Laboratory data

| formula | birefringence, lab-measured |
|---|---|
| SiO2 (at 589 nm, tridymite, mean birefringence) | 0.002 |
| CdS (P63mc, at 589 nm, greenockite) | 0.023 |
| CaMg(CO3)2 (at 589 nm, dolomite) | 0.18 |